{"formula": "Al2Si2O5(OH)4 (kaolinite, given as specific gravity)", "source": "measured", "density [g/cm³]": 2.6}
{"formula": "Mg2Al4Si5O18 (ceramic, cordierite)", "source": "measured", "density [g/cm³]": 2.53}
{"formula": "KN3", "source": "measured", "density [g/cm³]": 2.045}
{"formula": "Cu5(SiO3)4(OH)2 (Pbca, shattuckite)", "source": "measured", "density [g/cm³]": 4.11}
{"formula": "CeO2 (Fm-3m, fluorite, X-ray density, 299 K)", "source": "measured", "density [g/cm³]": 7.216}
{"formula": "Cu2HgI4 (α (high-temperature, disordered sphalerite-like))", "source": "measured", "density [g/cm³]": 6.009}
{"formula": "K2BaAl4Si8O24 (hyalophane)", "source": "measured", "density [g/cm³]": 2.6}
{"formula": "MgAl2(SO4)4(H2O)22 (P2, pickeringite, X-ray density from cell)", "source": "measured", "density [g/cm³]": 1.84}